Reported measurements

## PbF2 (Fm-3m, β, for F)
Lab-measured results
interstitial migration energy: 0.7 eV

## AgCl (collinear interstitialcy process, for Ag)
Lab-measured results
interstitial migration energy: 0.05 eV